In the laboratory, CuFe2O4 (at 6.6 cm wavelength, slowly cooled, 298 K) shows a static permittivity of 8.7.
According to lab measurements, Sr5Nb4O15 (ceramic, at 4.84 GHz) has a static permittivity of 40.
In the laboratory, La0.933Mg0.4Ti0.6O3 (ceramic, at microwave frequency) shows a static permittivity of 31.
In the laboratory, Al2O3 (ceramic, 99.7% purity) shows a static permittivity of 9.9.
In the laboratory, Al2O3 (alumina, microwave frequency) shows a static permittivity of 8.9.
In the laboratory, Ba4.2Nd9.2Ti18O54 (ceramic, at 3.4 GHz) shows a static permittivity of 88.
In the laboratory, Al2O3 (ceramic, at 1 MHz, typical substrate value) shows a static permittivity of 8.8.
In the laboratory, Ba3MgNb2O9 (ceramic, perovskite, microwave, about 10 GHz) shows a static permittivity of 32.